TlBr (298 K) was studied experimentally, and its formation enthalpy equals -172.5 kJ/mol.
As measured, MnO (Fm-3m, NaCl type, 298 K) is found to have a formation enthalpy of -385 kJ/mol.
As measured, Pr2O3 (A-type) is found to have a formation enthalpy of -1823 kJ/mol.
Hg2F2 (298 K) was studied experimentally, and its formation enthalpy equals -485.34 kJ/mol.